When GaAs0.11Sb0.89 (polycrystal, 298 K) is measured, the zone-centre TO phonon is 29.7 meV.
Researchers measured PbSe (Fm-3m, cubic) and found that its zone-centre TO phonon is 5.4 meV.
Researchers measured CdTe (F-43m, zincblende, 4 K) and found that its zone-centre TO phonon is 17.4 meV.
When C (Fd-3m, diamond, triply degenerate Raman mode, type IIb) is measured, the zone-centre TO phonon is 167 meV.
Researchers measured Ga0.27In0.73P0.40As0.60 (F-43m, zincblende, TO1 mode of alloy) and found that its zone-centre TO phonon is 40 meV.
When Ga0.27In0.73P0.40As0.60 (F-43m, zincblende, TO2, lower of two TO modes) is measured, the zone-centre TO phonon is 28 meV.
When Ga0.62Al0.38As (AlAs-like mode, 300 K) is measured, the zone-centre TO phonon is 44.15 meV.
When ZnTe (300 K) is measured, the zone-centre TO phonon is 22.3 meV.
Researchers measured CdO and found that its zone-centre TO phonon is 32.5 meV.
Researchers measured BP and found that its zone-centre TO phonon is 98.8 meV.
Researchers measured Ga0.40In0.60P0.15As0.85 (F-43m, zincblende, TO2, lower of two TO modes) and found that its zone-centre TO phonon is 28 meV.
Researchers measured GaAs and found that its zone-centre TO phonon is 33.17 meV.
Researchers measured CdSe (mode labelled Gamma15) and found that its zone-centre TO phonon is 20.9 meV.
Researchers measured C (Fd-3m, diamond, Raman phonon, degenerate with LO, 100 K) and found that its zone-centre TO phonon is 166 meV.
When InSb (4 to 77 K) is measured, the zone-centre TO phonon is 22.6 meV.
When GaAs (film, 300 K) is measured, the zone-centre TO phonon is 33.2 meV.
Researchers measured ZnS (zincblende, 4 K) and found that its zone-centre TO phonon is 34.2 meV.
When AlAs (F-43m, film, zincblende, polycrystalline film, 300 K) is measured, the zone-centre TO phonon is 45.1 meV.